{"formula": "Pt (Fm-3m, fcc, sublimation enthalpy at 298 K, 298 K)", "source": "measured", "cohesive energy [kJ/mol]": 565}
{"formula": "MgCO3 (298 K)", "source": "measured", "cohesive energy [kJ/mol]": 2710}
{"formula": "Re (atomization enthalpy of standard state, 298 K)", "source": "measured", "cohesive energy [kJ/mol]": 774}
{"formula": "Si (enthalpy of atomisation at 298.15 K, 298 K)", "source": "measured", "cohesive energy [kJ/mol]": 454}
{"formula": "Ti (atomisation enthalpy)", "source": "measured", "cohesive energy [kJ/mol]": 471}
{"formula": "Er (atomisation enthalpy at 298 K, from standard state, 298 K)", "source": "measured", "cohesive energy [kJ/mol]": 317}
{"formula": "Li (sublimation enthalpy to gaseous atoms)", "source": "measured", "cohesive energy [kJ/mol]": 161}
{"formula": "Sr (Fm-3m, fcc)", "source": "measured", "cohesive energy [kJ/mol]": 164}